Reported measurements

In the laboratory, Xe (solid, at melting point) shows a cohesive energy of 3.57 kcal/mol.
In the laboratory, TaB2 (derived from formation enthalpy at 298 K) shows a cohesive energy of 502.9 kcal/mol.
According to lab measurements, Nb (standard enthalpy of sublimation at 298 K, 298.15 K) has a cohesive energy of 172.1 kcal/mol.
In the laboratory, Li shows a cohesive energy of 37.3 kcal/mol.
According to lab measurements, Ge (enthalpy of atomisation at 298 K, 298 K) has a cohesive energy of 90 kcal/mol.
According to lab measurements, W (standard enthalpy of atomization at 298 K, 298 K) has a cohesive energy of 201.6 kcal/mol.
According to lab measurements, V (heat of formation of gaseous atoms) has a cohesive energy of 123 kcal/mol.
In the laboratory, Ni (heat of atomisation at 298 K, 298 K) shows a cohesive energy of 102.8 kcal/mol.
In the laboratory, Pd (enthalpy of atomisation at 298 K, 298 K) shows a cohesive energy of 91 kcal/mol.
According to lab measurements, Fe (enthalpy of atomisation at 298 K, 298 K) has a cohesive energy of 99.3 kcal/mol.
In the laboratory, Ca (sublimation enthalpy at 298 K, 298 K) shows a cohesive energy of 42 kcal/mol.
According to lab measurements, Hg (solid) has a cohesive energy of 15.4 kcal/mol.
In the laboratory, Ta (standard enthalpy of sublimation at 298 K, 298.15 K) shows a cohesive energy of 186.5 kcal/mol.
In the laboratory, S (standard enthalpy of formation of gaseous atoms) shows a cohesive energy of 66.6 kcal/mol.
In the laboratory, RbBr (Fm-3m, rock-salt) shows a cohesive energy of 139.3 kcal/mol.
In the laboratory, Y (enthalpy of atomization at 298.15 K, 298 K) shows a cohesive energy of 98 kcal/mol.
In the laboratory, SrS (298 K) shows a cohesive energy of 226 kcal/mol.
In the laboratory, As (enthalpy of atomization at 298.15 K, 298 K) shows a cohesive energy of 69 kcal/mol.
According to lab measurements, Ni (0 K) has a cohesive energy of 102.3 kcal/mol.
According to lab measurements, Po (298 K) has a cohesive energy of 34.5 kcal/mol.
According to lab measurements, Ni (standard enthalpy of formation of gaseous atoms) has a cohesive energy of 103 kcal/mol.
In the laboratory, Cd (enthalpy of atomisation at 298 K, not 0 K, 298 K) shows a cohesive energy of 26.97 kcal/mol.
According to lab measurements, Au (heat of sublimation at the melting point) has a cohesive energy of 88.7 kcal/mol.
In the laboratory, Ga (enthalpy of atomisation) shows a cohesive energy of 62 kcal/mol.